Laboratory data

GaAs (1.6e+16 carriers per cm³, n-type, neutron-transmutation doped, closely compensated, annealed 830 C, Hall, 298 K) by measurement -> electron mobility 1251 cm²/(V s)
AlP (F-43m, zincblende, 300 K) by measurement -> electron mobility 60 cm²/(V s)
ZnS (approximate value) by measurement -> electron mobility 120 cm²/(V s)
SN (polymeric (SN)x, semimetal, from magnetoresistance, along b, 4.2 K) by measurement -> electron mobility 610 cm²/(V s)
CoSbS (1e+20 carriers per cm³, 2 at% Te added, n-type, 298 K) by measurement -> electron mobility 15.3 cm²/(V s)
TiO2 (film, anatase, Nb-doped (TNO), polycrystalline film by PLD, crystallised from amorphous, 298 K) by measurement -> electron mobility 8 cm²/(V s)
Bi12SiO20 (intrinsic band mobility, 190 K) by measurement -> electron mobility 9 cm²/(V s)
BP (drift, 300 K) by measurement -> electron mobility 120 cm²/(V s)
GaAs (relatively pure material, 300 K) by measurement -> electron mobility 8500 cm²/(V s)
SiC (P63mc, 6H, drift, 300 K) by measurement -> electron mobility 300 cm²/(V s)
Al0.48In0.52As (300 K) by measurement -> electron mobility 900 cm²/(V s)
InP (film, n-type, 1.7 um thick epilayer, Hall, 300 K) by measurement -> electron mobility 4200 cm²/(V s)
BiI3 by measurement -> electron mobility 680 cm²/(V s)
SiC (P63mc, 1e+16 carriers per cm³, 4H, n-type, donor doping 1e16 cm-3, in the basal plane, 300 K) by measurement -> electron mobility 800 cm²/(V s)
CdTe (F-43m, zincblende) by measurement -> electron mobility 950 cm²/(V s)
In2O3 (film, 1.2e+21 carriers per cm³, Sn-doped (ITO), laser-irradiated, deposited at 400 C, Hall) by measurement -> electron mobility 47 cm²/(V s)
Au (Hall, 298 K) by measurement -> electron mobility 29.7 cm²/(V s)
Ge (high purity, lattice-scattering limited, 300 K) by measurement -> electron mobility 3900 cm²/(V s)
Si (low field, without impurity scattering, 300 K) by measurement -> electron mobility 1450 cm²/(V s)
Mg3Sb2 (hexagonal, 300 K) by measurement -> electron mobility 19 cm²/(V s)
In0.72Ga0.28As0.60P0.40 (film, 3.7e+17 carriers per cm³, Ge-doped n-type LPE layer, nominal composition, Hall, 300 K) by measurement -> electron mobility 1477 cm²/(V s)
CdO (Fm-3m, film, rocksalt, n-type, degenerate, 298 K) by measurement -> electron mobility 130 cm²/(V s)
C (film, multilayer graphene, epitaxial on C-face 4H-SiC(000-1), sheet density 4e12 cm-2, approximate, Hall, 298 K) by measurement -> electron mobility 3000 cm²/(V s)
SiC (P63mc, 1e+16 carriers per cm³, 4H, n-type, carriers is donor density, along c, 300 K) by measurement -> electron mobility 800 cm²/(V s)
GaAs (lattice mobility) by measurement -> electron mobility 8500 cm²/(V s)
GaAs (film, 2.2e+15 carriers per cm³, n-type, Ge-doped epitaxial layer, 300 K) by measurement -> electron mobility 7100 cm²/(V s)
CdS (film, n-type, approximate, CVD epitaxial film on GaAs(111)) by measurement -> electron mobility 200 cm²/(V s)
Bi2S3 (polycrystal, 4.5e+17 carriers per cm³, n-type, textured, perpendicular to pressing direction, Hall, 298 K) by measurement -> electron mobility 38 cm²/(V s)
GaN (film, 4 um MBE epilayer on sapphire, 40 nm buffer annealed 5 min, Hall) by measurement -> electron mobility 170 cm²/(V s)
In0.53Ga0.47As (4e+18 carriers per cm³, n-type) by measurement -> electron mobility 3000 cm²/(V s)
CdS (2.9e+18 carriers per cm³, n-type, compensated, Hall, 300 K) by measurement -> electron mobility 165 cm²/(V s)
B0.0175Ga0.9825N (MOCVD grown) by measurement -> electron mobility 290 cm²/(V s)